formula, source, Curie temperature [K]
ZnNiMnO4, lab-measured, 90
GdNi, lab-measured, 71
"Er (P63/mmc, hcp, lower transition, below Néel point)", lab-measured, 20
Eu0.9Sr0.1S0.5Se0.5, lab-measured, 7.4
Pr0.7Ca0.3Mn0.9Co0.1O3, lab-measured, 116
"Tb5Si2Ge2 (monoclinic (M), monoclinic phase, above structural transition at 95 K)", lab-measured, 112
La0.57Nd0.1Sr0.33Mn0.9Sn0.1O3, lab-measured, 224
Fe3Cr, lab-measured, 893
Co2MnGe0.75Ga0.25, lab-measured, 895
"FePd3 (Pm-3m, Cu3Au type, atomically ordered)", lab-measured, 529
"DyFe10V2 (I4/mmm, ThMn12 type)", lab-measured, 540
"Co2FeSi (Fm-3m, L2_1 Heusler)", lab-measured, 1120